By experiment, one obtains for HgCl2 (polycrystal, pressed at 8,000 atm, 83 K) a thermal conductivity of 1.7 W/(m K).
By experiment, one obtains for Yb0.05Y0.95AlO3 (along c, 150 K) a thermal conductivity of 14 W/(m K).
Measurements on Fe (α (bcc), 298 K) yield a thermal conductivity of 80 W/(m K).
By experiment, one obtains for Pb0.999In0.001Te (polycrystal, n-type, spark plasma sintered, total, 300 K) a thermal conductivity of 2.2 W/(m K).
By experiment, one obtains for SiO2 (amorphous, film, 400 nm SIMOX oxide film, 300 K) a thermal conductivity of 0.82 W/(m K).
By experiment, one obtains for SiO2 (amorphous, fused silica, 200 K) a thermal conductivity of 1.1 W/(m K).
Measurements on Ca3Al2Si3O12 (grossular, natural, 298 K) yield a thermal conductivity of 5.7 W/(m K).
Measurements on Mg1.8Fe0.2SiO4 (Pnma, olivine, approximate average of several earlier results, 298 K) yield a thermal conductivity of 4.7 W/(m K).
By experiment, one obtains for LiCaAlF6 a thermal conductivity of 5.5 W/(m K).
By experiment, one obtains for C (Fd-3m, diamond, type IIa, nitrogen-free, 293 K) a thermal conductivity of 2600 W/(m K).
By experiment, one obtains for C (diamond, type I, gem quality, high purity, 300 K) a thermal conductivity of 900 W/(m K).
By experiment, one obtains for GaAs (300 K) a thermal conductivity of 40 W/(m K).